Values from experiment

## La2Ni2.25Al0.75 (Mo2NiB2 type)
Experimental results
unit cell: a = 5.62 Å, b = 8.59 Å, c = 4.38 Å

## Cu2MnSn (Fm-3m, Cu2AlMn type (L21), high-temperature phase)
Experimental results
unit cell: a = 6.16 Å

## PuAl4 (orthorhombic UAl4 type)
Experimental results
unit cell: a = 4.41 Å, b = 6.29 Å, c = 13.79 Å

## MoN0.65 (film, hexagonal, oriented on MgO)
Experimental results
unit cell: c = 6 Å